{"formula": "Co2As", "source": "experimental", "unit cell": "a = 5.989 Å, b = 10.373 Å, c = 3.582 Å"}
{"formula": "CoSb3 (powder, cubic)", "source": "experimental", "unit cell": "a = 9.035 Å"}
{"formula": "Al4Cr (ε, orthorhombic Bbmm)", "source": "experimental", "unit cell": "a = 34.6 Å, b = 20 Å, c = 12.6 Å"}
{"formula": "B13P2 (R-3m, B4C type)", "source": "experimental", "unit cell": "a = 5.984 Å, c = 11.85 Å"}
{"formula": "Zr0.914Ce0.086O2 (P42/nmc, tetragonal, fluorite-type non-primitive cell, 298 K)", "source": "experimental", "unit cell": "a = 5.116 Å, c = 5.214 Å"}
{"formula": "FeAl2O4 (Fd-3m, spinel, 8% Fe on B site)", "source": "experimental", "unit cell": "a = 8.157 Å"}
{"formula": "MgY6Si2S14 (hexagonal)", "source": "experimental", "unit cell": "a = 9.86 Å"}
{"formula": "Au0.75Rh0.25 (Fm-3m, film, fcc, metastable solid solution, ion-beam mixed multilayers (400 keV Kr+, 77 K))", "source": "experimental", "unit cell": "a = 4.033 Å"}
{"formula": "Au3Zn (α', tetragonal, phase between 270 and 415 °C)", "source": "experimental", "unit cell": "a = 4.026 Å, c = 4.107 Å"}
{"formula": "K2Pb(SO4)2 (trigonal)", "source": "experimental", "unit cell": "c = 20.83 Å"}
{"formula": "K2PtCl6 (Fm-3m, K2PtCl6 type)", "source": "experimental", "unit cell": "a = 9.7 Å"}
{"formula": "(Sb7Se8)(GaCl4)2(Ga2Cl7)3 (triclinic, 100 K)", "source": "experimental", "unit cell": "a = 10.851 Å, b = 15.503 Å, c = 18.932 Å"}
{"formula": "AgZr2 (I4/mmm, C11b)", "source": "experimental", "unit cell": "a = 3.253 Å"}
{"formula": "YNi2B2C (I4/mmm, 298 K)", "source": "experimental", "unit cell": "c = 10.566 Å"}
{"formula": "NiS (P63/mmc, hexagonal)", "source": "experimental", "unit cell": "a = 3.44 Å, c = 5.35 Å"}
{"formula": "CoTe2 (marcasite)", "source": "experimental", "unit cell": "a = 5.312 Å, b = 6.311 Å, c = 3.889 Å"}
{"formula": "NiSi2 (cF12)", "source": "experimental", "unit cell": "a = 5.4 Å"}
{"formula": "Yb6Cu8Ge8 (Gd6Cu8Ge8 type)", "source": "experimental", "unit cell": "a = 13.71 Å, b = 6.59 Å, c = 4.13 Å"}
{"formula": "W2C (hexagonal)", "source": "experimental", "unit cell": "a = 3 Å, c = 4.7 Å"}
{"formula": "TlGaSe2 (monoclinic)", "source": "experimental", "unit cell": "a = 10.77 Å, c = 15.63 Å"}
{"formula": "N2 (hexagonal)", "source": "experimental", "unit cell": "a = 4.039 Å"}
{"formula": "Li3P (hexagonal)", "source": "experimental", "unit cell": "a = 4.264 Å"}
{"formula": "K4Ti3S14 (113 K)", "source": "experimental", "unit cell": "a = 20.91 Å, b = 7.916 Å, c = 12.84 Å"}
{"formula": "KCrS2", "source": "experimental", "unit cell": "a = 3.602 Å"}